Values from experiment

formula & method & unit cell \\
\hline
SmRh4B4 (P42/nmc, 293 K) & experiment & a = 5.324 Å, c = 7.449 Å \\
Na1.48Ni(Fe(CN)6)0.89 (monoclinic, contains 16 wt% water) & experiment & a = 10.28 Å, b = 7.39 Å, c = 7.15 Å \\
MnWN2 (R3, powder, α) & experiment & a = 2.914 Å, c = 16.562 Å \\
Mg7(SiO4)2(OH)6 (P63, phase A) & experiment & a = 7.866 Å, c = 9.6 Å \\
ThFeAsN (P4/nmm, ZrCuSiAs type) & experiment & a = 4.037 Å, c = 8.526 Å \\
NaHSi2O5(H2O)3 (kanemite, orthorhombic, natural, Pbcn setting) & experiment & a = 4.946 Å, b = 20.502 Å, c = 7.275 Å \\
CoP3 (Im-3, skutterudite, 298 K) & experiment & a = 7.707 Å \\
KMgH3 (Pm-3m, cubic perovskite, 298 K) & experiment & a = 4.025 Å \\
NpSe (Fm-3m, NaCl type) & experiment & a = 5.804 Å \\
NaGe2N3 (wurtzite-related) & experiment & a = 9.866 Å, b = 5.782 Å, c = 5.122 Å \\
LaF3 (P63/mmc, tysonite, hexagonal) & experiment & a = 4.148 Å, c = 7.354 Å \\
Mg3(PO4)2(H2O)8 (bobierrite) & experiment & a = 10.07 Å, c = 4.66 Å \\